Measured properties

Bi7Ta3O18 (298.15 K) by measurement -> heat capacity 602.7 J/(mol K)
Al (Fm-3m, fcc, 273 to 373 K) by measurement -> heat capacity 24.7 J/(mol K)
Na2SO4 (298.15 K) by measurement -> heat capacity 128 J/(mol K)
V by measurement -> heat capacity 25 J/(mol K)
In (mean over range, 273 to 373 K) by measurement -> heat capacity 27.6 J/(mol K)
Ce (298 K) by measurement -> heat capacity 27.6 J/(mol K)
Te (mean over temperature range, 288 to 373 K) by measurement -> heat capacity 25.5 J/(mol K)
BiOCl (P4/nmm, 298 K) by measurement -> heat capacity 74 J/(mol K)